formula, source, work function [eV]
K (average value), experimental, 2.2